Experimental results

According to lab measurements, Ca2ZnBe(PO4)2(PO3OH)(H2O)4 (P-1, at 589 nm, ehrleite, least principal value) has a refractive index of 1.556.
In the laboratory, BaAl2Si3O10(H2O)4 (P-421m, at 589 nm, edingtonite, tetragonal, natural mineral, Ice River, minor K, Na, middle principal value) shows a refractive index of 1.542.
In the laboratory, Al4C3 shows a refractive index of 2.7.
According to lab measurements, KAlSi2O6 (I41/a, at 589 nm, leucite, tetragonal, least principal value) has a refractive index of 1.508.